Reported measurements

## ZnIn2Se4 (incongruent, peritectic)
Measured results
melting point: 980 °C

## CrCl3 (D0_4, in sealed quartz tube)
Measured results
melting point: 1150 °C

## W2B5
Measured results
melting point: 2365 °C

## KMnCl3 (congruent)
Measured results
melting point: 490 °C

## TiAu2
Measured results
melting point: 1455 °C

## TlPd3Cl7 (incongruent)
Measured results
melting point: 352 °C

## MoF5 (monoclinic)
Measured results
melting point: 67 °C

## SO3 (gamma)
Measured results
melting point: 16.86 °C

## CaCr2O4
Measured results
melting point: 2161 °C

## K0.3Na0.7NO2 (solid solution at melting minimum)
Measured results
melting point: 230.5 °C

## GaBiCl6
Measured results
melting point: 162 °C

## Ag (in reducing atmosphere)
Measured results
melting point: 962 °C

## Ca2MgSi2O7
Measured results
melting point: 1460 °C

## Cu2CdGeS4 (incongruent, peritectic)
Measured results
melting point: 1020 °C

## (NH2OH)(HNO3) (solid)
Measured results
melting point: 48 °C

## Li2SnS3
Measured results
melting point: 756.3 °C

## SeF6 (under pressure, sublimes at 1 atm)
Measured results
melting point: -34.7 °C

## YB2 (hexagonal)
Measured results
melting point: 2100 °C

## K (Im-3m, bcc)
Measured results
melting point: 63.25 °C

## TiO (Fm-3m, γ (NaCl type), incongruent)
Measured results
melting point: 1750 °C

## Ag2CO3 (melt decomposes)
Measured results
melting point: 218 °C

## Ni5Sb2
Measured results
melting point: 1170 °C

## CoF2 (P42/mnm, rutile)
Measured results
melting point: 1200 °C

## AlTlGeS4
Measured results
melting point: 775 °C

## LiTa3O8 (H (high-temperature))
Measured results
melting point: 1600 °C

## P (black)
Measured results
melting point: 610 °C

## P (yellow (alpha))
Measured results
melting point: 44.1 °C

## FeF2
Measured results
melting point: 1102 °C

## HgTl2SiSe4 (incongruent)
Measured results
melting point: 430 °C

## CuCN
Measured results
melting point: 474 °C

## Co2P (rhombic)
Measured results
melting point: 1386 °C

## W0.75Re0.25
Measured results
melting point: 3100 °C